LaY is a metal, with no bandgap.

YPO4 exhibits a bandgap of 8.1 eV.